Experiments find that In0.53Ga0.47As (film, MBE layer on InP, 300 K) has an electron mobility of 13000 cm²/(V s).
Experiment gives Si (low field, intrinsic or lightly doped, 300 K) an electron mobility of 1450 cm²/(V s).